Reported measurements

In the laboratory, GeTe (approximate, degenerate semiconductor, depends on carrier concentration) shows a superconducting temperature of 0.1 K.